Reported measurements

| compound | reflectance [%], lab-measured |
|---|---|
| Pb14As6S23 (P21/m, at 640 nm, jordanite, R1, lower polarised reflectance) | 36.7 |